{"formula": "ZnO (P63mc, film, wurtzite, doped with 1 at.% Al, sputtered at 500 C, optical transmittance and reflectance)", "source": "measured", "optical gap [eV]": 3.33}
{"formula": "GaN (P63mc, wurtzite, optical absorption, 298 K)", "source": "measured", "optical gap [eV]": 3.43}
{"formula": "Tl3NbS4 (I-43m, optical transmittance edge)", "source": "measured", "optical gap [eV]": 2.5}
{"formula": "La2Hf2O7 (amorphous, film, indirect, annealed at 850 C, transmittance Tauc plot)", "source": "measured", "optical gap [eV]": 5.43}
{"formula": "BaZn(SeO3)2 (monoclinic)", "source": "measured", "optical gap [eV]": 3.8}
{"formula": "Cu3N (film, indirect, sputtered in pure N2 at 3.5 Pa, Tauc plot)", "source": "measured", "optical gap [eV]": 1.55}
{"formula": "SnO2 (film, 7.5% Mg-doped, spin-coated, transmission Tauc plot)", "source": "measured", "optical gap [eV]": 3.7}
{"formula": "Zn0.975Ni0.025O (P63mc, film, wurtzite, direct, nominal 2.5 at% Ni, spray-deposited, Tauc plot, 298 K)", "source": "measured", "optical gap [eV]": 3.19}
{"formula": "Cu2O (film, plasma evaporated, before annealing, optical absorption)", "source": "measured", "optical gap [eV]": 2.1}
{"formula": "Bi2O3 (film, approximate, direct-gap Tauc plot, plasma-sprayed coating on wood, UV-vis Tauc plot, 298 K)", "source": "measured", "optical gap [eV]": 2.3}
{"formula": "CdS (film, predominantly hexagonal, chemical bath deposited, as grown, Cd-rich with hydroxide, fine-grained, electrolyte photocurrent spectroscopy)", "source": "measured", "optical gap [eV]": 2.32}
{"formula": "As2S3 (amorphous, film, thermally evaporated, annealed 150 °C 1 h, As-rich by EDX, Tauc plot)", "source": "measured", "optical gap [eV]": 2.35}